By experiment, one obtains for NiS (at 700 nm, millerite, maximum) a reflectance of 61 %.
By experiment, one obtains for Cu3Se2 (at 546 nm, umangite, Ro, in air, polished section, in the basal plane) a reflectance of 13 %.
Measurements on Si (at 500 nm, crystalline, typical value, 298 K) yield a reflectance of 36 %.
By experiment, one obtains for KCl (at 500 nm, 298 K) a reflectance of 4 %.
Measurements on Pd2Sn (Pnma, at 420 nm, paolovite, R2 polarisation, natural mineral) yield a reflectance of 46 %.
Measurements on W (at 1000 nm) yield a reflectance of 58 %.
By experiment, one obtains for Ag2S (P21/c, at 600 nm, acanthite, in air, unpolarised, mean over natural polished samples) a reflectance of 27 %.
By experiment, one obtains for Ni (at 260 nm) a reflectance of 48 %.
Measurements on Mo (at 1060 nm, listed for 0.9-1.1 um band) yield a reflectance of 58 %.
By experiment, one obtains for NaCl (at 108000 nm) a reflectance of 20 %.
By experiment, one obtains for GaAs (at 413.3 nm) a reflectance of 47 %.
By experiment, one obtains for Cu (at 10600 nm, oxygen-free copper, diamond-turned surface) a reflectance of 99 %.
Measurements on PdSbSe (P213, at 589 nm, milotaite, synthetic) yield a reflectance of 47 %.
By experiment, one obtains for HgS (at 600 nm, cinnabar, mean over grains, unpolarised light, polished ore section) a reflectance of 25 %.
By experiment, one obtains for Pt (at 10600 nm, listed for 9-11 um band) a reflectance of 96 %.
Measurements on B (R-3m, at 8800 nm, β-rhombohedral) yield a reflectance of 20 %.
By experiment, one obtains for Rh (at 9300 nm, 15° incidence, silvered mirror reference, 298 K) a reflectance of 94 %.
Measurements on Cr (at 2296 nm) yield a reflectance of 79 %.
By experiment, one obtains for MoS2 (at 550 nm, molybdenite, in the basal plane) a reflectance of 42 %.
Measurements on Cu3AsS4 (at 540 nm, enargite, maximum) yield a reflectance of 26 %.
Measurements on GaSb (at 826.6 nm, calculated from measured dielectric function) yield a reflectance of 40 %.
Measurements on Pb9As4S15 (R3m, at 580 nm, gratonite, R1, polished section) yield a reflectance of 34 %.
By experiment, one obtains for Ag3Hg (at 589 nm, luanheite, hexagonal, R1 of anisotropic section) a reflectance of 65 %.
Measurements on Au (at 750 nm) yield a reflectance of 97 %.